CeZn2 (Imma, KHg2 type, for Ce) | measured | ordered moment 1.5 μB